Laboratory data

| composition | Curie temperature [K], experimental |
|---|---|
| Tb (spiral to ferromagnetic transition) | 219 |
| ZrZn2 (ambient pressure) | 25 |
| Pr0.5Ca0.5Mn0.9Cr0.1O3 (perovskite) | 125 |
| La0.83Sr0.17Mn0.975Ga0.025O3 (ceramic, rhombohedral, as-sintered, oxygen excess (O3+γ)) | 225 |
| YbTiO3 (perovskite) | 36 |
| ErMn2Ge2 (Er sublattice ordering; Mn sublattice antiferromagnetic) | 8.5 |
| SmOs2 (P63/mmc, hexagonal, MgZn2 type) | 34 |
| Mn2TiO4 (approximate) | 77 |
| Co2TiGa (Fm-3m, L2_1) | 130 |
| La0.75Sr0.25MnO3 (perovskite) | 353 |
| Ni0.91Cr0.09 (cubic) | 124 |
| RbFeCl3 (6H, approximate; metastable high-pressure phase) | 109 |
| BaZn2Fe12Al4O27 (ceramic, W-type hexagonal ferrite) | 533 |
| Sm2Fe17N2.3 (R-3m, Th2Zn17 type) | 749 |
| Cu0.55Mn0.25Zn0.2Fe2O4 | 541 |
| PrCo4B4 | 171 |